Measured properties

In the laboratory, Mg3Al2(SiO4)3 (pyrope (garnet)) shows a density of 3.51 g/cm³.
In the laboratory, Rb2Mn(SO4)2(H2O)6 (288 K) shows a density of 2.49 g/cm³.
In the laboratory, Ni2.16Mn0.84Ga (I4/mmm, powder, tetragonal, X-ray density, 173 K) shows a density of 8.26 g/cm³.
According to lab measurements, Sn (gray) has a density of 5.77 g/cm³.
In the laboratory, CsBa2SnS4Cl (α, monoclinic, calculated from X-ray cell) shows a density of 4.17 g/cm³.
According to lab measurements, Mn (α (bcc), 293 K) has a density of 7.44 g/cm³.
In the laboratory, Cs3Ag2Ba(CNS)7 (tetragonal) shows a density of 3.026 g/cm³.
In the laboratory, Rb2SnOCl4 shows a density of 3.55 g/cm³.
According to lab measurements, FeAl2(PO4)2(OH)2(H2O)6 (P-1, vauxite) has a density of 2.4 g/cm³.
In the laboratory, Pu5Rh3 (P4/ncc, Pu5Rh3 type) shows a density of 13.4 g/cm³.
In the laboratory, SnI4(S8)2 (Fdd2, orthorhombic) shows a density of 2.85 g/cm³.
In the laboratory, Ag (from specific gravity) shows a density of 10.5 g/cm³.